B4C (R-3m, rhombohedral) | experimental | Debye temperature 1300 K
SrTiO3 (Pm-3m, perovskite, from room-temperature elastic constants, elastic, 298 K) | experimental | Debye temperature 689.6 K
Cu (from data between one third of the Debye temperature and the Debye temperature, resistivity) | experimental | Debye temperature 320 K
TaC0.83 (calorimetric) | experimental | Debye temperature 434 K
Ge (low-temperature T^3 law, calorimetric) | experimental | Debye temperature 363 K
ZnTe (cubic, Mössbauer Debye temperature, from absorber thickness dependence, diffraction) | experimental | Debye temperature 175 K
Y (for T near half the Debye temperature, calorimetric) | experimental | Debye temperature 230 K
Na (calorimetric) | experimental | Debye temperature 172 K
Cu (calculated from compressibility, Poisson's ratio and density, elastic) | experimental | Debye temperature 329 K
Ni (fcc) | experimental | Debye temperature 450 K
Ba8Au5.59Si40.41 (type-I clathrate, fit including Einstein modes, calorimetric) | experimental | Debye temperature 343 K
Cs (low temperature, calorimetric) | experimental | Debye temperature 43 K
Zr (α, hcp) | experimental | Debye temperature 265 K
Kr (solid, near 0 K, from T^3 law, calorimetric) | experimental | Debye temperature 72 K
Gd (low-temperature limit (0 K)) | experimental | Debye temperature 182 K
RbI (Fm-3m, NaCl structure, low-temperature limit, elastic, 0 K) | experimental | Debye temperature 107.8 K